According to lab measurements, FePd (P4/mmm, film, L1_0, 40 nm film on MgO, deposited at 600 C, order parameter 0.62) has a unit cell of a = 3.85 Å, c = 3.72 Å.
In the laboratory, ZrB (Fm-3m, NaCl type) shows a unit cell of a = 4.65 Å.
According to lab measurements, TiS3 (ZrSe3 type) has a unit cell of a = 4.973 Å.
In the laboratory, Na3Th2F11 (cubic) shows a unit cell of a = 5.62 Å.
According to lab measurements, FeNa3Se3 (Na3FeS3 type) has a unit cell of a = 7.452 Å, b = 7.176 Å, c = 13.081 Å.
In the laboratory, Ho3Fe5O12 shows a unit cell of a = 12.376 Å.
According to lab measurements, Na0.5H0.5AlSi2O6 (P6222, β-quartz type) has a unit cell of a = 5.15 Å, c = 5.458 Å.
In the laboratory, Mn1.2Fe1.8O4 (Fd-3m, spinel, quenched after annealing at 1210 °C, 298 K) shows a unit cell of a = 8.511 Å.
In the laboratory, CeO1.48(C2)0.07 (hexagonal) shows a unit cell of a = 3.902 Å, c = 6.027 Å.
In the laboratory, TmCu2Ge2 (I4/mmm, CeAl2Ga2 type) shows a unit cell of a = 3.994 Å, c = 10.307 Å.
In the laboratory, CaCO3 (R-3c, powder, calcite) shows a unit cell of a = 4.991 Å, c = 17.072 Å.
In the laboratory, RhSbTe (pyrite-type derivative, 298 K) shows a unit cell of a = 6.392 Å.